KBiFe2O5 is characterized by an energy gap of 1.6 eV.

KEuSiS4 is a semiconductor. Its energy gap is around 1.72 eV.